Reported measurements

When Zn (for Ag, in the basal plane, 544 to 686 K) is measured, the activation energy of diffusion is 115.6 kJ/mol.
Researchers measured Cu (for Al) and found that its activation energy of diffusion is 165 kJ/mol.
When Fe0.95Mn0.05 (γ, chemical interdiffusion coefficient, for Mn, 1283 to 1523 K) is measured, the activation energy of diffusion is 314 kJ/mol.
Researchers measured Fe (γ, for S, 1473 to 1623 K) and found that its activation energy of diffusion is 223 kJ/mol.
Researchers measured In (self-diffusion, for In) and found that its activation energy of diffusion is 74.8 kJ/mol.
When Pt (for Pt, 1523 to 1998 K) is measured, the activation energy of diffusion is 278.4 kJ/mol.
When Al (for He) is measured, the activation energy of diffusion is 152.8 kJ/mol.
Researchers measured Fe0.9Pd0.1 (polycrystal, for Fe, 1373 to 1523 K) and found that its activation energy of diffusion is 277.6 kJ/mol.
When Fe (bcc, interstitial solute, for N) is measured, the activation energy of diffusion is 76.1 kJ/mol.
Researchers measured Pr7O12 (ι, for O, 1003 to 1073 K) and found that its activation energy of diffusion is 34.374 kJ/mol.
Researchers measured In (tetragonal, for In, along c, 312 to 417 K) and found that its activation energy of diffusion is 78.5 kJ/mol.
Researchers measured Cu (for Fe) and found that its activation energy of diffusion is 217 kJ/mol.
When Cu (for Ti, 973 to 1283 K) is measured, the activation energy of diffusion is 196 kJ/mol.
When Al (chemical diffusion, 0.03 at.% Be, for Be, 773 to 908 K) is measured, the activation energy of diffusion is 180.5 kJ/mol.
When Fe0.9853Mo0.0147 (polycrystal, paramagnetic, for Fe, 953 to 1173 K) is measured, the activation energy of diffusion is 264.2 kJ/mol.
When Ag (for As, 915 to 1213 K) is measured, the activation energy of diffusion is 149.5 kJ/mol.
When Nb (second term of two-exponential fit, for Nb, 1354 to 2690 K) is measured, the activation energy of diffusion is 443 kJ/mol.
Researchers measured MgO (high-temperature regime, chemically polished, for O) and found that its activation energy of diffusion is 536 kJ/mol.
When Sb (for Sb, along c, 773 to 903 K) is measured, the activation energy of diffusion is 201 kJ/mol.
When Al (polycrystal, for U, 798 to 898 K) is measured, the activation energy of diffusion is 117.2 kJ/mol.
Researchers measured Cr0.98Nb0.02 (interdiffusion, for Cr-Nb, 1373 to 1897 K) and found that its activation energy of diffusion is 409.9 kJ/mol.
Researchers measured Fe (fcc, for Fe) and found that its activation energy of diffusion is 279.1 kJ/mol.
Researchers measured Pb (dilute, for Ni) and found that its activation energy of diffusion is 44.4 kJ/mol.
When CuAl (film, η2, from interdiffusion in Cu-Al thin-film double layers, for Al, 433 to 523 K) is measured, the activation energy of diffusion is 68 kJ/mol.